Values from experiment

## Dy
Measured results
Curie-Weiss temperature: 154 K